Researchers measured LaB6 (Pm-3m, CaB6 type, within B6 octahedron, for B-B) and found that its bond length is 1.766 Å. When BN (for B-N) is measured, the bond length is 1.57 Å. When CuCl (P63mc, wurtzite, for Cu-Cl) is measured, the bond length is 2.399 Å. When NiSnZr (F-43m, powder, MgAgAs type, for Ni-Zr) is measured, the bond length is 2.647 Å. When MgS (for Mg-S) is measured, the bond length is 2.595 Å. When TaTe2 (CdX2 type, for Ta-Te) is measured, the bond length is 2.82 Å. When Li (Fm-3m, fcc, for Li-Li) is measured, the bond length is 3.114 Å. When Mg2Al2SiO5(OH)4 (amesite, tetrahedron mean, site T1, for Si-O) is measured, the bond length is 1.639 Å.